Values from experiment

C (powder, graphite, graphitized carbon black Sterling MTG, isosteric, zero coverage, for C4H10) by measurement -> heat of adsorption 8.1 kcal/mol
C (graphite, graphitized carbon, near zero loading, for Ar) by measurement -> heat of adsorption 2.12 kcal/mol
W (desorption activation energy, dilute layer, mean of two values, for Th) by measurement -> heat of adsorption 191 kcal/mol
Cu ((111) face, for CO) by measurement -> heat of adsorption 12 kcal/mol